Values from experiment

formula & method & refractive index \\
\hline
BaAl12O19 (at 589 nm, least principal value) & experiment & 1.7 \\
ZnGeP2 (at 1060 nm, in the basal plane, 293 K) & experiment & 3.2 \\
CaSO4 (at 589 nm, anhydrite, mean of principal indices) & experiment & 1.6 \\
TiO2 (film, indicative value, depends on deposition) & experiment & 2.3 \\
(NH4)2Zn(SO4)2(H2O)6 (at 589 nm) & experiment & 1.5 \\
Ge (at 200000 nm) & experiment & 4 \\
As4S4 (P21/c, at 671 nm, realgar, middle principal value) & experiment & 2.6 \\
Al4Ta3O13(OH) (at 589 nm, simpsonite, in the basal plane) & experiment & 2 \\
CaB6O10(H2O)5 (at 589 nm, gowerite, least principal value) & experiment & 1.5 \\
Sb (at 11000 nm, thin-film databook value) & experiment & 5.1 \\
SrF2 (at 10000 nm) & experiment & 1.4 \\
GdF3 (at 589 nm, middle principal value) & experiment & 1.6 \\
CaMg0.5AlSi1.5O6 (at 589 nm, clinopyroxene, least principal value) & experiment & 1.7 \\
GaP (F-43m, zincblende, 298 K) & experiment & 3.2 \\
CaMgSi1.83Ti0.17O6 (at 589 nm, diopside, 10 wt% CaMgTi2O6 in diopside, middle principal value) & experiment & 1.7 \\
Al2O3 (at 667.8 nm, ruby, ruby, 0.05 wt% Cr, along c, 295 K) & experiment & 1.8 \\
SiO2 (P42/mnm, at 589 nm, stishovite, along c, 293 K) & experiment & 1.8 \\
Ca3Fe4(OH)6(H2O)3(AsO4)4 (at 589 nm, arseniosiderite, pseudo-uniaxial, ordinary ray, in the basal plane) & experiment & 1.9 \\
In0.2Ga0.8As (at band gap photon energy, compressively strained on GaAs) & experiment & 3.6 \\
La2O3 (amorphous, film, at 550 nm, substrate 300 C) & experiment & 1.9 \\
SiO2 (at 589 nm, silicalite-1, mean index, microporous framework) & experiment & 1.4 \\
Ca2Mg11(CO3)9(HCO3)4(OH)4(H2O)6 (at 589 nm, sergeevite, uniaxial) & experiment & 1.6 \\
Ca3Cr2(SiO4)3 (Ia-3d, at 589 nm, uvarovite, approximate) & experiment & 1.9 \\
Pt(NH3)2(NO2)2Cl(OH) (isomer with NH3 trans to NO2, greatest principal value) & experiment & 1.8 \\